{"formula": "TiN0.6 (Fm-3m, B1, 50 g load)", "source": "measured", "microindentation hardness [kgf/mm²]": 1200}
{"formula": "HfC0.80 (load 50 g)", "source": "measured", "microindentation hardness [kgf/mm²]": 2280}
{"formula": "YB6 (load 50 g)", "source": "measured", "microindentation hardness [kgf/mm²]": 3264}
{"formula": "CuInSe2 (I-42d, chalcopyrite)", "source": "measured", "microindentation hardness [kgf/mm²]": 251}